In the laboratory, UO2(OH)2 (powder, β) shows a unit cell of a = 5.63 Å, b = 6.29 Å, c = 9.92 Å.
In the laboratory, ZnTe (sphalerite) shows a unit cell of a = 6.1 Å.
In the laboratory, Li2Se (cF12) shows a unit cell of a = 6.01 Å.
In the laboratory, VO2 (I4/mmm, C) shows a unit cell of a = 3.72 Å, c = 15.42 Å.
According to lab measurements, SrCs2P2O7 has a unit cell of a = 10.53 Å, b = 6.08 Å, c = 14.77 Å.
According to lab measurements, K3N(SO3)3(H2O)2 has a unit cell of a = 11.18 Å, b = 5.78 Å, c = 18.06 Å.
According to lab measurements, AuGeP has a unit cell of a = 6.45 Å, b = 5.84 Å, c = 6.35 Å.
In the laboratory, HgF2 (Fm-3m, fluorite, 298 K) shows a unit cell of a = 5.54 Å.
In the laboratory, Fe3O4 (cubic) shows a unit cell of a = 8.37 Å.
According to lab measurements, Th (Fm-3m, fcc, 293 K) has a unit cell of a = 5.08 Å.
In the laboratory, CeIn3 (powder, 95 K) shows a unit cell of a = 4.67 Å.
According to lab measurements, ThTa2O7 has a unit cell of a = 15.38 Å, b = 3.89 Å, c = 8.36 Å.
In the laboratory, PbMnBO4 (sillimanite group) shows a unit cell of a = 8.64 Å, b = 6.71 Å, c = 5.94 Å.
In the laboratory, Ni4Ti3 (R-3, hexagonal cell) shows a unit cell of a = 11.24 Å, c = 5.08 Å.
According to lab measurements, Al2O3 (γ, tetragonal) has a unit cell of a = 5.62 Å.
According to lab measurements, Sr10(CrO4)3(GeO4)3F2 (P63/m, apatite) has a unit cell of a = 10 Å, c = 7.45 Å.